{"formula": "LiTaO3 (along a)", "source": "lab-measured", "static permittivity": 53.6}
{"formula": "AlN (hexagonal, at 1 MHz)", "source": "lab-measured", "static permittivity": 8.9}